{"formula": "Pb (face-centered cubic, 273 K)", "source": "experimental", "resistivity [μΩ cm]": 19.8}
{"formula": "As (298 K)", "source": "experimental", "resistivity [μΩ cm]": 26.3}
{"formula": "Ho (residual resistivity subtracted, 295 K)", "source": "experimental", "resistivity [μΩ cm]": 77.7}
{"formula": "Sb (along c, 298 K)", "source": "experimental", "resistivity [μΩ cm]": 31.8}
{"formula": "Fe3O4 (inverse spinel, conductivity, approximate, 298 K)", "source": "experimental", "resistivity [μΩ cm]": 4000}
{"formula": "Zn (293 K)", "source": "experimental", "resistivity [μΩ cm]": 5.68}
{"formula": "Ru (close-packed hexagonal)", "source": "experimental", "resistivity [μΩ cm]": 6.7}
{"formula": "Cu0.7Zn0.3 (polycrystal, annealed, second sample, nominal composition, 293 K)", "source": "experimental", "resistivity [μΩ cm]": 6.17}
{"formula": "Cu0.706Zn0.294 (70 wt% Cu, 400 K)", "source": "experimental", "resistivity [μΩ cm]": 7.19}
{"formula": "Cr (film, metal coating)", "source": "experimental", "resistivity [μΩ cm]": 13}
{"formula": "Cu0.938Pd0.062 (400 K)", "source": "experimental", "resistivity [μΩ cm]": 7.74}
{"formula": "Nb (ideal, residual resistivity subtracted, 295 K)", "source": "experimental", "resistivity [μΩ cm]": 14.5}
{"formula": "Pd (273 K)", "source": "experimental", "resistivity [μΩ cm]": 9.725}
{"formula": "Sr (573.2 K)", "source": "experimental", "resistivity [μΩ cm]": 25.5}
{"formula": "MoSi2 (film, approximate value)", "source": "experimental", "resistivity [μΩ cm]": 100}
{"formula": "Au (200 K)", "source": "experimental", "resistivity [μΩ cm]": 1.462}
{"formula": "Bi2Sr2CaCu2O8 (0.3 mbar O2, in the basal plane, 250 K)", "source": "experimental", "resistivity [μΩ cm]": 340}
{"formula": "Cu0.893Ni0.107 (polycrystal, 273 K)", "source": "experimental", "resistivity [μΩ cm]": 13.69}
{"formula": "Sn (at standard temperature, along a)", "source": "experimental", "resistivity [μΩ cm]": 10}
{"formula": "Cu0.735Ni0.265 (25 wt% Ni, 293 K)", "source": "experimental", "resistivity [μΩ cm]": 32}
{"formula": "Fe (carbonyl iron)", "source": "experimental", "resistivity [μΩ cm]": 9.97}
{"formula": "Ag (100 K)", "source": "experimental", "resistivity [μΩ cm]": 0.4181}
{"formula": "Ba (Im-3m, bcc, ultra-high purity, 273 K)", "source": "experimental", "resistivity [μΩ cm]": 29.4}
{"formula": "Be (near room temperature, 298 K)", "source": "experimental", "resistivity [μΩ cm]": 4}
{"formula": "Sc (α, along a, 298 K)", "source": "experimental", "resistivity [μΩ cm]": 70.9}
{"formula": "Pt0.83Rh0.17 (nominal 10% Rh by weight)", "source": "experimental", "resistivity [μΩ cm]": 18.9}
{"formula": "Cu (static conductivity)", "source": "experimental", "resistivity [μΩ cm]": 1.72}
{"formula": "Np (373 K)", "source": "experimental", "resistivity [μΩ cm]": 119}
{"formula": "Al0.989Mg0.011 (polycrystal, 350 K)", "source": "experimental", "resistivity [μΩ cm]": 3.82}
{"formula": "Fe (residual resistivity subtracted, 80 K)", "source": "experimental", "resistivity [μΩ cm]": 0.64}
{"formula": "Fe (near room temperature, 298 K)", "source": "experimental", "resistivity [μΩ cm]": 9.71}
{"formula": "Lu (P63/mmc, hcp)", "source": "experimental", "resistivity [μΩ cm]": 53}